Laboratory data

When CsCl (for Cs) is measured, the activation energy of diffusion is 130 kJ/mol.
When CoO (rock-salt, slightly Co-deficient, oxygen partial pressure 0.2 bar, for O) is measured, the activation energy of diffusion is 398 kJ/mol.
Researchers measured Mn0.133Ti0.867 (polycrystal, for Ti, 1073 to 1623 K) and found that its activation energy of diffusion is 172 kJ/mol.
When SiO2 (quartz, for Li, along c) is measured, the activation energy of diffusion is 75 kJ/mol.
When V (Im-3m, bcc, for N) is measured, the activation energy of diffusion is 148 kJ/mol.
When GaAs (F-43m, sphalerite, for Ga) is measured, the activation energy of diffusion is 400 kJ/mol.
Researchers measured Fe (polycrystal, for Fe, 1298 to 1548 K) and found that its activation energy of diffusion is 280 kJ/mol.
When Ni2Mo6S8 (Chevrel phase, for Ni) is measured, the activation energy of diffusion is 24 kJ/mol.
Researchers measured Fe3Si (Fm-3m, DO3, for Fe) and found that its activation energy of diffusion is 158 kJ/mol.
When Fe (Im-3m, α (bcc), for Co) is measured, the activation energy of diffusion is 226 kJ/mol.
When Ge (for Co, 900 to 1200 K) is measured, the activation energy of diffusion is 106 kJ/mol.
Researchers measured Ge (for Li) and found that its activation energy of diffusion is 49 kJ/mol.
Researchers measured Fe (α, ferromagnetic range, for Fe) and found that its activation energy of diffusion is 251 kJ/mol.
Researchers measured Ni45.8Fe5Al49.2 (Pm-3m, B2, for Ni) and found that its activation energy of diffusion is 267 kJ/mol.
When KAlSi3O8 (sanidine, 18O tracer in O2 at 0.1 MPa, for O, along normal to (001), 1142 to 1326 K) is measured, the activation energy of diffusion is 245 kJ/mol.
When Fe (Im-3m, α, for O) is measured, the activation energy of diffusion is 98 kJ/mol.